Laboratory data

Q: What saturation moment per atom has been measured for Ni3Mn (Pm-3m, Cu3Au type, ordered state, 0 K)?
A: 1.1 μB.

Task: give the experimental result for Mg1.4Fe1.2Sn0.4O4 (Fd-3m, spinel, 77 K).
Answer: saturation moment per atom 0.159 μB

Task: give the experimental result for Co2VO4 (spinel, 4 K).
Answer: saturation moment per atom 0.03 μB

Q: What saturation moment per atom has been measured for Ni2MnGa (L21, spontaneous magnetisation at 4.2 or 5 K)?
A: 1.04 μB.

Q: What saturation moment per atom has been measured for CrO2 (approximate)?
A: 0.67 μB.

Q: What saturation moment per atom has been measured for Au2MnAl?
A: 0.775 μB.

Task: give the experimental result for Fe1.3Sn (P63/mmc, Ni2In type).
Answer: saturation moment per atom 1.02 μB

Task: give the experimental result for Co (crystalline, approximate value).
Answer: saturation moment per atom 1.7 μB

Task: give the experimental result for MnCr2S3Se (Fd-3m, spinel, extrapolated to zero field, 1.5 K).
Answer: saturation moment per atom 0.42 μB

Task: give the experimental result for Ni (from low-temperature saturation magnetisation).
Answer: saturation moment per atom 0.6 μB

Q: What saturation moment per atom has been measured for NiFe1.55Al0.45O4 (Fd-3m, spinel, quenched from 1623 K, 0 K)?
A: 0.17 μB.

Q: What saturation moment per atom has been measured for SmCo12B6 (R-3m, at 2 T, 4 K)?
A: 0.373 μB.